W2C (298 to 2273 K) by measurement -> linear thermal expansion coefficient 4.25 10⁻⁶/K
B4C (ceramic, mean from 30 C to 600 or 1000 C) by measurement -> linear thermal expansion coefficient 6 10⁻⁶/K
Lu2O3 (293 K) by measurement -> linear thermal expansion coefficient 5.5 10⁻⁶/K
Co0.699Ni0.301 (303 to 373 K) by measurement -> linear thermal expansion coefficient 12.08 10⁻⁶/K
BiB3O6 (along b, 298 to 573 K) by measurement -> linear thermal expansion coefficient 50.4 10⁻⁶/K
NiTi (austenite, typical value for wire) by measurement -> linear thermal expansion coefficient 11.3 10⁻⁶/K
MgO (ceramic, 298 to 973 K) by measurement -> linear thermal expansion coefficient 13 10⁻⁶/K
HfC (298 to 1273 K) by measurement -> linear thermal expansion coefficient 6.4 10⁻⁶/K